Experiment gives Si (literature value, 803 K) a Young's modulus of 122 GPa.
Experiments find that ThB4 (P4/mbm, ThB4 type) has a Young's modulus of 148 GPa.